Experimental results

| compound | Néel temperature [K], measured |
|---|---|
| Cr (bcc, first-order transition, incommensurate spin density wave) | 312 |
| CsMnCl3(H2O)2 | 4.8 |
| CrCl2 | 16 |
| NiSO4 | 37.21 |
| Sr(Co0.5W0.5)O3 (perovskite) | 22 |
| GdSi2 (distorted α-ThSi2 type) | 27 |
| Co0.68Mn1.32P | 230 |
| ErFe3(BO3)4 | 38 |
| Ni0.995S (approximate) | 217 |
| NiCl2(H2O)4 | 2.99 |
| Fe2O3 | 960 |
| NdFeO3 | 693 |
| PrB6 (approximate) | 7.5 |
| Ca2Y2Cu5O10 | 30 |
| Co0.6Mn1.4P (approximate) | 175 |
| O2 (monoclinic) | 23.7 |
| Fe2TeO6 (tetragonal) | 219 |
| NaNiF3 | 146 |
| (V0.975Cr0.025)2O3 (approximate, paramagnetic insulator to antiferromagnetic insulator transition, pristine crystal) | 180 |
| BaMnF4 | 26 |
| GdMn2 (Fd-3m, cubic Laves, approximate; canted antiferromagnet) | 100 |
| FeS (troilite) | 578 |
| UPt3 (P-3m1, hexagonal, approximate; dynamical order, not seen in specific heat or susceptibility) | 5 |
| Pr2CuO4 | 284 |
| FeO (NaCl structure) | 198 |
| CeIrGe3 (I4mm, tetragonal, first of two successive transitions) | 8.7 |
| VOCl | 80 |
| FeO (f.c.c., weighted mean of several measurement methods) | 185 |
| GdH2 | 21 |
| UCr2Si2 (I4/mmm, ThCr2Si2 type) | 30 |
| PbCrO3 (Pm-3m, cubic perovskite) | 240 |
| HoPt2Al3 (polycrystal, YPt2Al3 type) | 5.5 |